Values from experiment

## ZnS
Measured results
cohesive energy: 3.16 eV per atom